LaRh3 is a metal (Eg = 0 eV). Rh3La7 has no gap: it is a metal.